GdAl3 was studied experimentally, and its Curie-Weiss temperature equals -99.5 K. As measured, LiFe0.5Mn1.5O4 (spinel, Curie-Weiss fit 80-800 K) is found to have a Curie-Weiss temperature of -105 K. As measured, Ge0.9Mn0.1Te is found to have a Curie-Weiss temperature of 44 K. As measured, TmCr4Al8 (I4/mmm, ThMn12 type) is found to have a Curie-Weiss temperature of -11 K. As measured, CeMn2Si2 is found to have a Curie-Weiss temperature of 330 K. YMnO3 (hexagonal, along c) was studied experimentally, and its Curie-Weiss temperature equals -700 K. Mn3O4 (I41/amd, tetragonal spinel, from susceptibility at 80-340 K) was studied experimentally, and its Curie-Weiss temperature equals -230 K. K2CuF4 was studied experimentally, and its Curie-Weiss temperature equals 16 K. Sr4Ru3O10 (Pbam, Pauli susceptibility subtracted, field 0.1 T, in the basal plane) was studied experimentally, and its Curie-Weiss temperature equals 105 K. UOSe (Curie-Weiss fit above 300 K) was studied experimentally, and its Curie-Weiss temperature equals -120 K. As measured, Zn0.999725Mn0.000275 (polycrystal, 275 ppm Mn, cold-rolled, fit 2.7-50 K) is found to have a Curie-Weiss temperature of -1 K. As measured, Zn1.5MnSn0.5O4 (I41/amd, hausmannite type, tetragonal) is found to have a Curie-Weiss temperature of -235 K. NpP (Fm-3m, NaCl type) was studied experimentally, and its Curie-Weiss temperature equals 125 K. As measured, UO2 (Curie-Weiss fit to susceptibility, about 80-298 K) is found to have a Curie-Weiss temperature of -220 K. As measured, SmNi2B2C (fit with temperature-independent term) is found to have a Curie-Weiss temperature of -23 K. As measured, Gd(Rh0.85Ru0.15)4B4 (I41/acd, LuRu4B4 type) is found to have a Curie-Weiss temperature of -5.6 K. As measured, Yb2Ti2O7 (Fd-3m, pyrochlore, Curie-Weiss fit below about 50 K) is found to have a Curie-Weiss temperature of 0.8 K. MnSO4 (77 to 660 K) was studied experimentally, and its Curie-Weiss temperature equals -22 K. Sr2VO4 (powder, fit 110-320 K, above the transition, 50 kOe) was studied experimentally, and its Curie-Weiss temperature equals -46 K. Au0.924Fe0.076 (quenched spin-glass alloy, Curie-Weiss fit just above T0) was studied experimentally, and its Curie-Weiss temperature equals 4 K. NpIr2 (Fd-3m, cubic Laves phase (MgCu2 type)) was studied experimentally, and its Curie-Weiss temperature equals -28 K. As measured, CrSBr (along b) is found to have a Curie-Weiss temperature of 164 K. Sr2Ir0.58Rh0.42O4 was studied experimentally, and its Curie-Weiss temperature equals -72 K. As measured, YMnO3 (P63cm, hexagonal) is found to have a Curie-Weiss temperature of -475 K.